[measured] Ta (bcc, 1273 K): Young's modulus = 151.6 GPa
[measured] Mo (298 K): Young's modulus = 344 GPa
[measured] SiC (ceramic, 298 K): Young's modulus = 412 GPa
[measured] Ti (commercial purity, grade 1, 298 K): Young's modulus = 103 GPa
[measured] Pt (99.9% purity, 773 K): Young's modulus = 159 GPa
[measured] Mo: Young's modulus = 344.7 GPa
[measured] Fe (Im-3m): Young's modulus = 205 GPa
[measured] W: Young's modulus = 387 GPa
[measured] BeO (ceramic, 99.5% pure): Young's modulus = 314 GPa
[measured] Zr (α, hcp, along a, 298 K): Young's modulus = 99 GPa
[measured] Zr (P63/mmc, α, hcp, 298 K): Young's modulus = 94.5 GPa
[measured] Ta (Im-3m, body-centered cubic, 1273 K): Young's modulus = 152 GPa
[measured] ZnS: Young's modulus = 75.8 GPa
[measured] Cu (polycrystal, maximum over directions in textured polycrystal, 298 K): Young's modulus = 135 GPa
[measured] CdTe (F-43m, (110) face, zincblende, along [111]): Young's modulus = 52.3 GPa
[measured] Ca (α (fcc)): Young's modulus = 19.6 GPa
[measured] SiO2 (quartz, X-cut, along a): Young's modulus = 80 GPa
[measured] Ti2AlC (polycrystal, 298 K): Young's modulus = 277.6 GPa
[measured] (ZrO2)0.97(Y2O3)0.03 (ceramic, tetragonal, average over depth, max load 500 mN): Young's modulus = 250 GPa
[measured] Al2O3 (ceramic, textured polycrystal, stress perpendicular to extrusion axis, some porosity, in the basal plane, 295 K): Young's modulus = 376 GPa
[measured] Cr2O3 (possibly elevated): Young's modulus = 276 GPa
[measured] Se (hexagonal, Voigt-Reuss-Hill average of measured single-crystal constants, 300 K): Young's modulus = 23.4 GPa
[measured] Cu (polycrystal, rolled): Young's modulus = 125 GPa
[measured] Ge (orientation average): Young's modulus = 141 GPa
[measured] Cu (polycrystal, commercial sheet): Young's modulus = 119 GPa
[measured] Pu: Young's modulus = 99.292 GPa
[measured] AgCl: Young's modulus = 22.9 GPa
[measured] MoS2 (exfoliated bilayer, from 2D modulus, in the basal plane): Young's modulus = 200 GPa
[measured] CoO (polycrystal, 298 K): Young's modulus = 191 GPa
[measured] Al (polycrystal, 99.996% Al, annealed): Young's modulus = 68.9 GPa
[measured] Fe (220 K): Young's modulus = 217.7 GPa
[measured] Er: Young's modulus = 75 GPa